Experimental results

Researchers measured As2S3 (amorphous, at 1060 nm) and found that its refractive index is 2.48.

When GaSe (at 3000 nm, along c) is measured, the refractive index is 2.46.

When Te (at 10000 nm, same value given for 7-20 um, along c) is measured, the refractive index is 6.

Researchers measured In2O3 (cubic) and found that its refractive index is 1.9.